- Fe3O4 (magnetite, specific gravity): density (experimental) 5.175 g/cm³
- NaSb (P21/c, monoclinic, calculated from crystal structure): density (experimental) 4.03 g/cm³
- KAl3Si3O10(OH)2 (muscovite, mineral specific gravity): density (experimental) 2.8 g/cm³
- Na2Al2Si3O10(H2O)2 (Fdd2, natrolite): density (experimental) 2.25 g/cm³
- PbTe (Fm-3m, altaite, 298 K): density (experimental) 8.15 g/cm³
- La2O2S (hexagonal): density (experimental) 5.77 g/cm³
- TiN (cubic): density (experimental) 5.43 g/cm³
- Fe (δ, solid at melting point, 1811 K): density (experimental) 7.25 g/cm³
- Pb3Bi2S6 (Cmcm, lillianite, calculated from X-ray cell): density (experimental) 7.09 g/cm³
- K3Eu(Si2O7) (type A): density (experimental) 3.41 g/cm³
- NbI4 (Cmc21, α, X-ray density): density (experimental) 5.64 g/cm³
- Ba2Zn2Fe12O22 (Y-type, X-ray density): density (experimental) 5.46 g/cm³
- NaAlSi3O8 (P-1, high albite, from X-ray cell): density (experimental) 2.61 g/cm³
- Y (hcp, 298 K): density (experimental) 4.47 g/cm³
- Cu2CoGeSe4 (tetragonal, experimental density): density (experimental) 5.55 g/cm³
- Zn(NH3)2Cl2 (orthorhombic): density (experimental) 2.1 g/cm³